Q: What spontaneous polarisation has been measured for BaZnF4 (BaMnF4 type, along a, 300 K)?
A: 9.7 μC/cm².

Task: give the experimental result for BaTiO3 (tetragonal, saturation polarisation, 298 K).
Answer: spontaneous polarisation 26 μC/cm²

Q: What spontaneous polarisation has been measured for BiFeO3 (film, saturation polarisation, film on Nb:SrTiO3, approximate, 298 K)?
A: 73 μC/cm².

Q: What spontaneous polarisation has been measured for BiFeO3 (film, remanent, epitaxial on (110) SrTiO3, pseudocubic indices, along [110])?
A: 80 μC/cm².

Q: What spontaneous polarisation has been measured for BaTiO3 (P4mm)?
A: 25 μC/cm².

Task: give the experimental result for YbFeO3 (film, hexagonal, phase below 225 K).
Answer: spontaneous polarisation 10 μC/cm²

Q: What spontaneous polarisation has been measured for SbSI (maximum value, approximate)?
A: 20 μC/cm².

Q: What spontaneous polarisation has been measured for BaTiO3 (at the Curie point)?
A: 18 μC/cm².

Q: What spontaneous polarisation has been measured for LiTaO3 (approximate, 0 K)?
A: 50 μC/cm².

Task: give the experimental result for DyMnO3 (approximate, low temperature, spin-spiral induced).
Answer: spontaneous polarisation 0.2 μC/cm²

Q: What spontaneous polarisation has been measured for PbTiO3 (tetragonal perovskite, along c, 295 K)?
A: 75 μC/cm².

Task: give the experimental result for (NH4)2Cd2(SO4)3 (93 K).
Answer: spontaneous polarisation 0.5 μC/cm²

Task: give the experimental result for BaNiF4 (along a).
Answer: spontaneous polarisation 6.7 μC/cm²

Q: What spontaneous polarisation has been measured for Sn2P2S6 (298 K)?
A: 15 μC/cm².

Task: give the experimental result for Bi4Ti3O12 (approximate, along c).
Answer: spontaneous polarisation 4 μC/cm²

Task: give the experimental result for Na0.9Ba0.1Nb0.9Ti0.1O3 (ceramic, at 50 Hz).
Answer: spontaneous polarisation 15 μC/cm²

Q: What spontaneous polarisation has been measured for DyMnO3 (approximate, spin-induced, with Dy moments ordered at the Mn wave vector, along c)?
A: 0.2 μC/cm².

Task: give the experimental result for BaTiO3 (tetragonal, approximate; jump at the Curie point, along c).
Answer: spontaneous polarisation 18 μC/cm²

Task: give the experimental result for BiFeO3 (rhombohedrally distorted perovskite).
Answer: spontaneous polarisation 100 μC/cm²

Task: give the experimental result for BaTiO3 (saturation polarization, 50 Hz loop, along c, 298 K).
Answer: spontaneous polarisation 27 μC/cm²

Task: give the experimental result for BiFeO3 (film, monoclinic, 70 nm thick, pulsed laser deposition).
Answer: spontaneous polarisation 60 μC/cm²

Q: What spontaneous polarisation has been measured for SbNbO4 (Pna21, orthorhombic, 293 K)?
A: 15 μC/cm².

Q: What spontaneous polarisation has been measured for BaTiO3 (tetragonal (4mm), along c, 298 K)?
A: 26 μC/cm².

Q: What spontaneous polarisation has been measured for Bi0.5Na0.5TiO3 (R3c, rhombohedral perovskite, approximate, 298 K)?
A: 40 μC/cm².

Q: What spontaneous polarisation has been measured for Cd2Nb2O6S (pyrochlore type, approximate)?
A: 2 μC/cm².

Task: give the experimental result for BaTiO3 (tetragonal perovskite, rounded to one digit, along c, 298 K).
Answer: spontaneous polarisation 30 μC/cm²

Q: What spontaneous polarisation has been measured for KH2PO4 (along c, 96 K)?
A: 5.3 μC/cm².

Q: What spontaneous polarisation has been measured for PbZr0.4Ti0.6O3 (film, remanent, at zero field, epitaxial 600 nm film on SrTiO3 (100), along [001])?
A: 65 μC/cm².